Experimental results

Re ((001) face, low coverage, per adsorbed atom, for O) by measurement -> heat of adsorption 127 kcal/mol
Cr2O3 (initial heat, oxidized surface, for H2, 298 K) by measurement -> heat of adsorption 72 kcal/mol
Au (metal-atom bond strength, relative to free gas atom, for O) by measurement -> heat of adsorption 79 kcal/mol
W (film, for H2, 298 K) by measurement -> heat of adsorption 46.5 kcal/mol
Ni (powder, initial heat, metal powder, for H2) by measurement -> heat of adsorption 24 kcal/mol
Ni (desorption energy, dilute adlayer, for H) by measurement -> heat of adsorption 67 kcal/mol
Ta (film, chemisorption, low coverage, for C2H4, 298 K) by measurement -> heat of adsorption 138 kcal/mol
Pd ((110) face, initial, low coverage, for CO) by measurement -> heat of adsorption 40 kcal/mol